Experimental results

formula, source, band gap [eV]
"InAs (film, excitonic gap (free-exciton polariton peak), exciton binding energy not added, photoluminescence, 1.4 K)", experimental, 0.42
"MgSiP2 (I-42d, chalcopyrite)", experimental, 2.03
CuInSe2, experimental, 0.99
Si (indirect), experimental, 1.13
"Si (Fd-3m, diamond, 0 K)", experimental, 1.15
SiC (6H), experimental, 3.03
"Si (indirect, from fit of gap against temperature, 0 K)", experimental, 1.17
"ZnTe (low temperature, exciton energy plus binding energy, exciton spectroscopy)", experimental, 2.39
Tl0.99Ag0.01InSe2 (indirect), experimental, 1.2
La2Ti2O7 (layered perovskite), experimental, 3.8
"SiC (P63mc, 4H, electronic band gap)", experimental, 3.29
Pb9Sb22S42 (zinkenite), experimental, 1.5
Al2O3 (film), experimental, 7.0
Cs2O, experimental, 2.0
"CdS (P63mc, wurtzite)", experimental, 2.52
"Cu3AsS3 (I-43m, approximate)", experimental, 1.0
Ga2GeSnSe6 (orthorhombic), experimental, 1.98
"CuCl (F-43m, zincblende, exciton absorption series, 4 K)", experimental, 3.42
"Ce3Pt3Bi4 (cubic Y3Au3Sb4 type, small hybridization gap, from transport, activation-type resistivity)", experimental, 0.01
"GaSb (extrapolated to 0 K, Varshni fit, 0 K)", experimental, 0.81
S (orthorhombic), experimental, 3.6
Te (300 K), experimental, 0.35
TlI, experimental, 2.8
SiC (alpha), experimental, 2.9